As measured, PuS0.95 (Fm-3m, NaCl type) is found to have a unit cell of a = 5.528 Å. KNbO3 (orthorhombic perovskite, pseudo-monoclinic perovskite subcell, a = b, not the orthorhombic cell, 293 K) was studied experimentally, and its unit cell equals a = 4.038 Å. Pb2Sb2S5 (orthorhombic) was studied experimentally, and its unit cell equals b = 11.4 Å. VN (fcc metal lattice, 298 K) was studied experimentally, and its unit cell equals a = 4.136 Å. Nb4N3 (γ, tetragonal distorted B1, N-poor boundary, nominal formula) was studied experimentally, and its unit cell equals a = 4.385 Å, c = 4.31 Å. As measured, LaOs4P12 (Im-3, filled skutterudite) is found to have a unit cell of a = 8.084 Å. As measured, HgBa2Ca2Cu3O8 (P4/mmm, powder, Hg-1223) is found to have a unit cell of a = 3.852 Å, c = 15.83 Å. SbI3 (R-3, BiI3 type, rhombohedral, hexagonal axes) was studied experimentally, and its unit cell equals a = 7.466 Å, c = 20.89 Å. As measured, InN is found to have a unit cell of a = 3.548 Å. CuTlSe2 (I-42d, chalcopyrite, low-temperature form, 298 K) was studied experimentally, and its unit cell equals a = 5.844 Å, c = 11.65 Å. As measured, Hf (P63/mmc, hcp (A3), 4.0 at.% Zr, 298 K) is found to have a unit cell of a = 3.196 Å, c = 5.057 Å. La (α, hP4, 298 K) was studied experimentally, and its unit cell equals a = 3.774 Å, c = 12.171 Å. SiO2 (quartz) was studied experimentally, and its unit cell equals a = 4.903 Å, c = 5.393 Å. As measured, CdMoTeO6 (orthorhombic) is found to have a unit cell of a = 5.53 Å, b = 5.1 Å, c = 9.08 Å. Bi2O3 (monoclinic) was studied experimentally, and its unit cell equals a = 5.83 Å, b = 8.14 Å, c = 7.48 Å. As measured, BaCuO2 (cubic) is found to have a unit cell of a = 18.3 Å.